Laboratory data

By experiment, one obtains for LuCl3 (CrCl3 type) a melting point of 1196 K.
Measurements on SnCl4 yield a melting point of 239.7 K.